According to lab measurements, ZrN (film, hard coating) has a hardness of 3300 kgf/mm².